When MnFeSiO4 (Pnma, olivine, printed as specific gravity) is measured, the density is 4.1 g/cm³.

Researchers measured Au (printed as specific gravity) and found that its density is 19.3 g/cm³.

Researchers measured VOSb2O4 (C2/c, stibivanite-2M, calculated from X-ray cell) and found that its density is 5.26 g/cm³.

Researchers measured Pu (β, monoclinic) and found that its density is 17.71 g/cm³.

When CsI is measured, the density is 4.54 g/cm³.

When Sc (293 K) is measured, the density is 2.995 g/cm³.

When KPO3 is measured, the density is 2.39 g/cm³.

Researchers measured PdTe2 (merenskyite) and found that its density is 8.29 g/cm³.

Researchers measured Rb2CdSi4S10 (orthorhombic, calculated from X-ray cell) and found that its density is 2.634 g/cm³.

When Co2SiO4 (Pnma, olivine, 298 K) is measured, the density is 4.716 g/cm³.

Researchers measured SiO2 (low quartz) and found that its density is 2.649 g/cm³.

When Pb5(OH)5Cu(S2O3)3(H2O)2 (steverustite, X-ray density) is measured, the density is 5.15 g/cm³.